Researchers measured HoB12 (cubic dodecaboride) and found that its unit cell is a = 7.49 Å.